Experimental results

composition & method & melting point [°C] \\
\hline
NiB & experiment & 1020 \\
NbO2 & experiment & 1914 \\
Y2O3 & experiment & 2439 \\
PdCl2 (rhombic) & experiment & 679 \\
Ca(NO3)2(H2O)4 & experiment & 42.5 \\
Ag2FeGeSe4 (orthorhombic) & experiment & 742 \\
Na3AlF6 (cryolite) & experiment & 1000 \\
Rb & experiment & 38 \\
PuI3 & experiment & 777 \\
V2C (hexagonal, approximate) & experiment & 2166 \\
Sb2S3 (orthorhombic) & experiment & 546 \\
GdB6 (cubic) & experiment & 2510 \\